Experimental results

U (α) | measured | Poisson's ratio 0.252
SiC (ceramic, hot-pressed, grade SiC-B) | measured | Poisson's ratio 0.154
SiC (ceramic, sintered, dense) | measured | Poisson's ratio 0.19
Na | measured | Poisson's ratio 0.342